Y2Co17 (4.2 K) by measurement -> saturation moment per atom 1.5 μB
Ni3Mn (disordered fcc, disordered, extrapolated to 0 K, approximate, 0 K) by measurement -> saturation moment per atom 0.1 μB
MnSi (P213, B20, helimagnet, field-polarised above 6.2 kOe, 1.4 K) by measurement -> saturation moment per atom 0.2 μB
Pr2Co15Cr2 (293 K) by measurement -> saturation moment per atom 0.97 μB
CuCr2Se3.8Br0.2 (at 10 kOe, 4 K) by measurement -> saturation moment per atom 0.7 μB
Co (P63/mmc, hcp, total moment including orbital part, 0 K) by measurement -> saturation moment per atom 1.7 μB
Mn1.03Fe1.97O4 (4.2 K) by measurement -> saturation moment per atom 0.66 μB
Nd3Co11B4 (P6/mmm) by measurement -> saturation moment per atom 0.68 μB
CoCr2O4 (spinel, at 10 kOe, 4.2 K) by measurement -> saturation moment per atom 0.026 μB
Ce0.8Nd0.2Al2 (4.2 K) by measurement -> saturation moment per atom 0.26 μB
CuMg0.5Mn1.5O4 (spinel, treated at 900 C in O2, cooled very slowly, 4.2 K) by measurement -> saturation moment per atom 0.49 μB
Fe3O4 (spinel, saturation moment per formula unit) by measurement -> saturation moment per atom 0.59 μB
GdCo2 (Laves phase, crystalline, extrapolated to 0 K) by measurement -> saturation moment per atom 1.6 μB
Y3Fe4.9Zn0.1O11.9F0.1 (Ia-3d, garnet, 0 K) by measurement -> saturation moment per atom 0.23 μB
LiZn0.5Mn1.5O4 (spinel) by measurement -> saturation moment per atom 0.61 μB
Ho6Mn23 (in applied field of 21 kOe, 4.2 K) by measurement -> saturation moment per atom 2.1 μB
Ni2MnSb (Heusler) by measurement -> saturation moment per atom 0.82 μB
Fe1.3Sn (P63/mmc, NiAs type (B8), extrapolated to 0 K, 0 K) by measurement -> saturation moment per atom 1 μB
La0.79Ca0.21MnO3 (hole-deficient (reduced) specimen, at 35 kOe, 5 K) by measurement -> saturation moment per atom 0.79 μB
Fe (low-temperature saturation) by measurement -> saturation moment per atom 2.2 μB
CdCr2S4 (Fd-3m, spinel, vapor transport grown, 4.2 K) by measurement -> saturation moment per atom 0.79 μB
Ho by measurement -> saturation moment per atom 9.7 μB
Gd6Fe23 by measurement -> saturation moment per atom 0.51 μB
Sm2Co7B3 (P6/mmm) by measurement -> saturation moment per atom 0.31 μB
Fe7S8 (ordered NiAs type) by measurement -> saturation moment per atom 0.14 μB
Cu0.213Cr0.752Fe2.035O4 (Fd-3m, spinel, 10 K) by measurement -> saturation moment per atom 0.43 μB
TbFe1.6Mn0.4 (Fd-3m, powder, C15 (MgCu2 type), 4.2 K) by measurement -> saturation moment per atom 2.1 μB
DyFe10Si2 (I4/mmm, ThMn12 type, 293 K) by measurement -> saturation moment per atom 0.84 μB
Co (fcc) by measurement -> saturation moment per atom 1.8 μB
Co (0 K) by measurement -> saturation moment per atom 1.7 μB
PtMnGa (F-43m, C1_b half-Heusler) by measurement -> saturation moment per atom 1.1 μB
Co2FeAl (film, Heusler, epitaxial film, low temperature) by measurement -> saturation moment per atom 1.2 μB